Values from experiment

Hf (atomization enthalpy at 298.15 K, not 0 K, 298.15 K) was studied experimentally, and its cohesive energy equals 619.2 kJ/mol.
As measured, Os (sublimation enthalpy to atoms) is found to have a cohesive energy of 787 kJ/mol.
Sn (atomization enthalpy at 298 K, 298 K) was studied experimentally, and its cohesive energy equals 302 kJ/mol.
C (standard enthalpy of atomisation) was studied experimentally, and its cohesive energy equals 715 kJ/mol.
As measured, Rb (standard sublimation enthalpy) is found to have a cohesive energy of 86 kJ/mol.
As measured, Cu is found to have a cohesive energy of 337.6 kJ/mol.
As measured, Os (enthalpy of atomization at 298 K, 298 K) is found to have a cohesive energy of 782 kJ/mol.
As measured, Si (atomisation enthalpy) is found to have a cohesive energy of 456 kJ/mol.
As measured, Cu (enthalpy of atomisation) is found to have a cohesive energy of 337.4 kJ/mol.
As measured, Mg (sublimation enthalpy to gas) is found to have a cohesive energy of 151 kJ/mol.
Li (sublimation enthalpy to monatomic gas at 298 K, 298 K) was studied experimentally, and its cohesive energy equals 159.3 kJ/mol.
As measured, Ar (solid, enthalpy of sublimation, not extrapolated to 0 K) is found to have a cohesive energy of 7.7 kJ/mol.